| Compound | Band gap (eV) |
|---|---|
| Na4MgSi2Se6 | 2.85 |
| AgMg3 | 0 |